Values from experiment

Measurements on Be12Ti yield a melting point of 1520 °C.